Experimental results

Measurements on CsClO3 (298 K) yield a standard entropy of 40 cal/(mol K). By experiment, one obtains for PtTe (298 K) a standard entropy of 19.41 cal/(mol K). By experiment, one obtains for Se (hexagonal (gray)) a standard entropy of 10.15 cal/(mol K). By experiment, one obtains for Re (P63/mmc, hcp (A3), 298.16 K) a standard entropy of 8.887 cal/(mol K). By experiment, one obtains for Mn3C (α, 298 K) a standard entropy of 23.7 cal/(mol K). Measurements on MgS yield a standard entropy of 12.6 cal/(mol K). By experiment, one obtains for Fe(OH)2 (precipitated, 298.15 K) a standard entropy of 21 cal/(mol K). By experiment, one obtains for Ca5(IO6)2 (298 K) a standard entropy of 108.4 cal/(mol K).